Values from experiment

Task: give the experimental result for BaSnO3 (Pm-3m, cubic perovskite).
Answer: band gap 3.1 eV

Q: What band gap has been measured for ZnS (P63mc, wurtzite, direct, approximate)?
A: 3.77 eV.

Q: What band gap has been measured for Si (low temperature, approximate)?
A: 1.17 eV.

Q: What band gap has been measured for Ne (solid, ionization to conduction band bottom)?
A: 21.69 eV.

Q: What band gap has been measured for AlAs (indirect, 298 K)?
A: 2.16 eV.

Q: What band gap has been measured for InSb (extrapolated to zero magnetic field, interband magneto-optical absorption, 298 K)?
A: 0.18 eV.

Task: give the experimental result for PbSe (Fm-3m, NaCl type, gap at L).
Answer: band gap 0.26 eV

Task: give the experimental result for BiTeBr.
Answer: band gap 0.62 eV

Q: What band gap has been measured for CdIn2Se4 (α, indirect, absorption, 300 K)?
A: 1.51 eV.

Task: give the experimental result for GaAs (direct, low temperature).
Answer: band gap 1.52 eV

Q: What band gap has been measured for ZnS (film, polycrystalline, chemical bath deposited, 0.10 M precursors)?
A: 3.5 eV.

Q: What band gap has been measured for TiO2 (anatase)?
A: 3.23 eV.